Q: What vacancy formation energy has been measured for Fe0.615Al0.385 (Pm-3m, B2, activation enthalpy)?
A: 91 kJ/mol.

Task: give the experimental result for Cu2O (enthalpy, neutral vacancy, in equilibrium with O2 gas, for Cu, 1223 to 1373 K).
Answer: vacancy formation energy 50.2 kJ/mol